Experimental results

In the laboratory, InAs (F-43m, zincblende) shows an exciton binding energy of 1.2 meV.